As measured, Pb3SO6 (congruent) is found to have a melting point of 961 °C.